Laboratory data

BaO (at 589 nm, cubic, 298 K) by measurement -> refractive index 1.9841